By experiment, one obtains for Al0.5Ga0.5PO4 (F-43m, powder, high-cristobalite, above the low-high cristobalite transition) a linear thermal expansion coefficient of 5.5 10⁻⁶/K.

By experiment, one obtains for ZnSe (CVD material, 273 K) a linear thermal expansion coefficient of 7.1 10⁻⁶/K.

By experiment, one obtains for Mo2C (β, mean) a linear thermal expansion coefficient of 7.8 10⁻⁶/K.

By experiment, one obtains for Sm2Zr2O7 a linear thermal expansion coefficient of 12 10⁻⁶/K.

Measurements on TaB2 (300 to 1300 K) yield a linear thermal expansion coefficient of 8.2 10⁻⁶/K.

Measurements on Ir (273 to 373 K) yield a linear thermal expansion coefficient of 6.6 10⁻⁶/K.

By experiment, one obtains for MgO (293 to 1273 K) a linear thermal expansion coefficient of 14 10⁻⁶/K.

By experiment, one obtains for SiO2 (amorphous, fused silica, 73 K) a linear thermal expansion coefficient of -0.6 10⁻⁶/K.

By experiment, one obtains for Pu (Im-3m, ε, mean over phase range, on cooling) a linear thermal expansion coefficient of 26 10⁻⁶/K.

Measurements on ZrB2 (hexagonal) yield a linear thermal expansion coefficient of 7 10⁻⁶/K.

By experiment, one obtains for Si (100 K) a linear thermal expansion coefficient of -0.31 10⁻⁶/K.

By experiment, one obtains for GdBaCo2O5 (double perovskite, oxygen excess, O5+delta) a linear thermal expansion coefficient of 16 10⁻⁶/K.

Measurements on Ni3Al (293 to 1273 K) yield a linear thermal expansion coefficient of 15 10⁻⁶/K.

By experiment, one obtains for NpN (298 K) a linear thermal expansion coefficient of 7.8 10⁻⁶/K.

By experiment, one obtains for Sb (approximate value, 298 K) a linear thermal expansion coefficient of 11 10⁻⁶/K.

Measurements on Cu6Sn5 (C2/c, η, monoclinic, 298 to 333 K) yield a linear thermal expansion coefficient of 16 10⁻⁶/K.